Reported measurements

formula & method & cohesive energy [eV per atom] \\
\hline
Pb (0 K) & experiment & 1.99 \\
C (Fd-3m, diamond) & experiment & 7.42 \\
Pd (fcc) & experiment & 3.89 \\
Cu & experiment & 3.5031 \\
Au (corrected to 0 K, 0 K) & experiment & 3.81 \\
Na (0 K) & experiment & 1.113 \\
Xe (solid) & experiment & 0.16661 \\
I2 (standard enthalpy of atomisation, 298 K) & experiment & 1.107 \\
Rb (sublimation enthalpy) & experiment & 0.89 \\
SnBr2 & experiment & 2.71 \\
C (diamond) & experiment & 7.35 \\
I (atomisation enthalpy) & experiment & 1.11 \\
CaI2 & experiment & 3.18 \\
PbCl2 & experiment & 2.7 \\
ThO2 & experiment & 8.022 \\
Si (Fd-3m, diamond) & experiment & 4.75 \\
N (solid, at 298.15 K or melting point, whichever is lower) & experiment & 4.94 \\
WS2 & experiment & 5.71 \\
CsI & experiment & 2.7 \\
TiN (Fm-3m, rock-salt) & experiment & 6.7 \\
TiSe2 & experiment & 4.49 \\
Cd (heat of condensation) & experiment & 1.16 \\
VN (cubic, atomization enthalpy at 298 K, 298 K) & experiment & 6.24 \\
Al (standard sublimation enthalpy) & experiment & 3.42 \\
Co (P63/mmc, hcp, 298 K) & experiment & 4.2 \\
V (0 K) & experiment & 5.3 \\
Rb & experiment & 0.9 \\
Ne (Fm-3m, fcc, approximate value) & experiment & 0.0195 \\
SiO2 (α-quartz, 0 K) & experiment & 6.3861 \\
Zr (hexagonal) & experiment & 6.32 \\
Pt (0 K) & experiment & 5.852 \\
K2O & experiment & 2.73 \\